Reported measurements

According to lab measurements, Sr3Lu2Ge3O12 (Ia-3d, garnet) has a unit cell of a = 13.01 Å.

In the laboratory, Pb3Se2Br2 (cubic) shows a unit cell of a = 9.32 Å.

In the laboratory, FeSi2 (P4/mmm, α) shows a unit cell of c = 5.14 Å.

According to lab measurements, SrCoO3 (Pm-3m, polycrystal, cubic perovskite, high-pressure synthesis) has a unit cell of a = 3.84 Å.